Experimental results

Au (atomisation enthalpy at 298 K, from standard state, 298 K) | experimental | cohesive energy 368.2 kJ/mol
Se (sublimation enthalpy to monatomic gas at 298 K, 298 K) | experimental | cohesive energy 227.1 kJ/mol
Rb (sublimation enthalpy to atoms) | experimental | cohesive energy 80.9 kJ/mol
Al (fcc, enthalpy of formation of monatomic gas) | experimental | cohesive energy 321.7 kJ/mol
Li (sublimation enthalpy) | experimental | cohesive energy 159 kJ/mol
Al (sublimation enthalpy to gas) | experimental | cohesive energy 314 kJ/mol
Zr (standard enthalpy of atomization) | experimental | cohesive energy 605 kJ/mol
C (standard enthalpy of atomization at 298 K, 298 K) | experimental | cohesive energy 717 kJ/mol
CuS | experimental | cohesive energy 668 kJ/mol
Ni (atomisation enthalpy at 298 K, 298 K) | experimental | cohesive energy 430.1 kJ/mol
Cu (enthalpy of atomization at 298 K, from standard state, 298 K) | experimental | cohesive energy 337.6 kJ/mol
K (standard enthalpy of sublimation) | experimental | cohesive energy 90 kJ/mol
Al (enthalpy of sublimation at 25 °C, 298 K) | experimental | cohesive energy 326 kJ/mol
GaAs (298 K) | experimental | cohesive energy 651 kJ/mol
Sr (enthalpy of atomization) | experimental | cohesive energy 163 kJ/mol
Zn | experimental | cohesive energy 130.4 kJ/mol
Ca (standard enthalpy of vaporization to monatomic gas at 298 K, 298 K) | experimental | cohesive energy 178 kJ/mol
Si (atomization enthalpy at 298 K, not 0 K, 298 K) | experimental | cohesive energy 450 kJ/mol
KF | experimental | cohesive energy 731 kJ/mol
Nd (atomization enthalpy at 298 K, not 0 K, 298 K) | experimental | cohesive energy 326.9 kJ/mol
Mo (enthalpy of atomisation) | experimental | cohesive energy 664 kJ/mol
Rb (enthalpy of atomization at 298 K, 298 K) | experimental | cohesive energy 85.8 kJ/mol
B (enthalpy of atomisation at 298 K, 298 K) | experimental | cohesive energy 565 kJ/mol
AgBr (enthalpy of atomisation at 298.15 K, 298.15 K) | experimental | cohesive energy 496.8 kJ/mol